Values from experiment

Q: What unit cell has been measured for Ca3Al2O5Fe2As2 (I4/mmm, 32522 type)?
A: a = 3.742 Å, c = 26.078 Å.

Task: give the experimental result for Fe4(Fe(CN)6)3(H2O)15 (Pm-3m, Prussian blue).
Answer: unit cell a = 10.166 Å

Q: What unit cell has been measured for Be2SiO4 (R-3)?
A: a = 12.42 Å, c = 8.24 Å.

Task: give the experimental result for HfFeSi2 (MnZrSi2 type).
Answer: unit cell a = 17.05 Å, b = 7.751 Å, c = 5.124 Å